Values from experiment

compound & method & unit cell \\
\hline
SrAl3(PO4)(PO3OH)(OH)6 (R-3m, goyazite, alunite type) & experiment & a = 7.015 Å, c = 16.558 Å \\
ZnMnCrO4 (I41/amd, tetragonal hausmannite type) & experiment & c = 8.62 Å \\
Mg(NH3)6Cl2 (Fm-3m, J1_1 (K2PtCl6 type)) & experiment & a = 10.17 Å \\
KOsO3N (I41/a, scheelite type) & experiment & a = 5.706 Å, c = 13.094 Å \\
FeO (Fm-3m, rock salt, 299 K) & experiment & a = 4.299 Å \\
CdAl2Te4 (298 K) & experiment & a = 6.011 Å, c = 12.21 Å \\
Tb2S3 (orthorhombic) & experiment & a = 7.303 Å, b = 3.901 Å \\
CoNb3Se6 (P63/mmc, powder, Co1/4NbSe2 type) & experiment & c = 12.384 Å \\
Cs2LiBi(NO2)6 & experiment & a = 10.96 Å \\
BaNiP2O7 & experiment & a = 5.323 Å, b = 7.58 Å, c = 7.117 Å \\
Ag2Mo6Se6 (M2Mo6X6 type, hexagonal) & experiment & c = 4.5 Å \\
S12(CS2) (R-3m, rhombohedral) & experiment & a = 10.668 Å, c = 11.551 Å \\
Y2PbS4 (orthorhombic) & experiment & a = 7.93 Å, b = 28.697 Å, c = 12.051 Å \\
Ce6Al3.33Se14 (hexagonal Ce6Al3.33S14 type) & experiment & a = 10.36 Å, c = 6.2 Å \\
PtSb2 (Pa-3, pyrite) & experiment & a = 6.44 Å \\
Cu1.1In2.49Ga1.8S7 (P3m1, CIGS7) & experiment & a = 3.793 Å, c = 21.54 Å \\
Fe2O3 (R-3c, hematite) & experiment & a = 5.038 Å, c = 13.772 Å \\
ThO2 (Fm-3m, fluorite type) & experiment & a = 5.586 Å \\
TlI (cP2) & experiment & a = 4.2 Å \\
Rh0.655Ru0.345 (α, annealed at 1700 °C, trace of ε phase) & experiment & a = 3.806 Å \\
Sr(Sr0.5W0.5)O3 ((NH4)3FeF6 type) & experiment & a = 8.2 Å \\
MoS2 (hexagonal, 298 K) & experiment & a = 3.15 Å, c = 12.32 Å \\
Na0.891K0.009Ba0.1Nb0.9Ti0.1O3 (ceramic, tetragonal perovskite) & experiment & a = 3.925 Å, c = 3.959 Å \\
Al2O3 (γ, cubic) & experiment & a = 7.926 Å \\
Bi (rhombohedral, hexagonal axes, 78 K) & experiment & a = 4.535 Å, c = 11.814 Å \\
Ho2(OH)4SO4 (powder) & experiment & a = 13.858 Å, b = 3.576 Å, c = 6.226 Å \\
Cu5.5Si1.5Fe4Sn12S32 (cubic) & experiment & a = 10.332 Å \\
K3MnF6 (tetragonal cell) & experiment & a = 8.75 Å, c = 8.3 Å \\
Mg(BH4)2 (Ia-3d, γ, 298 K) & experiment & a = 15.758 Å \\
YbY2Se4 (β, Yb3S4 type) & experiment & a = 13.5 Å, b = 13.7 Å, c = 4 Å \\
NiS (P63/mmc, B8_1 (NiAs type)) & experiment & a = 3.437 Å, c = 5.35 Å \\
LiFePO4 (powder, olivine, hydrothermal-type synthesis at 20 r/min; axis setting with b longest) & experiment & a = 6.017 Å, b = 10.278 Å, c = 4.69 Å \\